As measured, AlN (P63mc, wurtzite, m-plane crystal) is found to have a spin-orbit splitting of the valence band of 14 meV. As measured, SiC (3C) is found to have a spin-orbit splitting of the valence band of 10 meV. As measured, CuCl (approximate; inverted order, Γ7 above Γ8) is found to have a spin-orbit splitting of the valence band of 60 meV. ZnS (P63mc, wurtzite) was studied experimentally, and its spin-orbit splitting of the valence band equals 89 meV. CdS (P63mc, wurtzite, quasi-cubic model, crystal-field splitting separate) was studied experimentally, and its spin-orbit splitting of the valence band equals 67 meV. GaN (P63mc, film, wurtzite, homoepitaxial, from exciton splittings in quasi-cubic model) was studied experimentally, and its spin-orbit splitting of the valence band equals 17 meV. GaN (P63mc, wurtzite, recommended from experiments) was studied experimentally, and its spin-orbit splitting of the valence band equals 17 meV. As measured, SiC (P63mc, 6H, low temperature) is found to have a spin-orbit splitting of the valence band of 7.7 meV. Ge (cubic) was studied experimentally, and its spin-orbit splitting of the valence band equals 290 meV. As measured, ZnSe (F-43m, zincblende) is found to have a spin-orbit splitting of the valence band of 430 meV. GaN (P63mc, wurtzite, recommended value, approximate) was studied experimentally, and its spin-orbit splitting of the valence band equals 17 meV.